Measured properties

Researchers measured Cr2AlC (approximate, from two later studies) and found that its longitudinal speed of sound is 8000 m/s.
Researchers measured Mo (Im-3m, bcc) and found that its longitudinal speed of sound is 6250 m/s.
When Mg (mean value) is measured, the longitudinal speed of sound is 5770 m/s.
Researchers measured Ag (298 K) and found that its longitudinal speed of sound is 3650 m/s.